Laboratory data

In the laboratory, Fe2O3 (maghemite (γ)) shows a reflectance of 26 %.

According to lab measurements, NiTeSe (P-3m1, at 580 nm, kitkaite, R1, lower of the anisotropic pair) has a reflectance of 54.7 %.

According to lab measurements, Ti2O3 (at 589 nm, minimum of anisotropic reflectance) has a reflectance of 14.7 %.

In the laboratory, Au (film, at 3000 nm, evaporated film) shows a reflectance of 98.3 %.

In the laboratory, Cu12Sb4S13 (at 589 nm, tetrahedrite) shows a reflectance of 31.8 %.

According to lab measurements, Ta (at 600 nm, polished, near-normal incidence) has a reflectance of 45 %.

According to lab measurements, Ge (at 413.3 nm, derived from ellipsometric dielectric constants) has a reflectance of 46.3 %.

In the laboratory, CuZn (Pm-3m, at 549 nm, zhanghengite) shows a reflectance of 81.1 %.